tristrontium aluminate
Band gap: 6.3 eV

Sr2MnGe2OS6
Band gap: 3.2 eV